Laboratory data

Experiments find that Al3Fe has a density of 3.896 g/cm³.